Experimental results

Ag (for Au) by measurement -> diffusion prefactor D0 0.85 cm²/s
Ti (beta, second of two exponential terms, for Ni, 1203 to 1923 K) by measurement -> diffusion prefactor D0 2 cm²/s
Ni (for W, 1400 to 1600 K) by measurement -> diffusion prefactor D0 11.1 cm²/s
PbS (self-diffusion, undoped, S-excess composition (1e18 cm-3 excess S), for S, 773 to 1023 K) by measurement -> diffusion prefactor D0 4.56e-05 cm²/s
Si (neutral-vacancy component of diffusivity, for As) by measurement -> diffusion prefactor D0 0.066 cm²/s
Si (for Bi, 1373 to 1623 K) by measurement -> diffusion prefactor D0 1000 cm²/s
AgI (powder, α, pressed powder, for Ag, 418 to 493 K) by measurement -> diffusion prefactor D0 0.00016 cm²/s
Cr0.218Fe0.168Ni0.614 (polycrystal, for Cr, 1298 to 1548 K) by measurement -> diffusion prefactor D0 2.18 cm²/s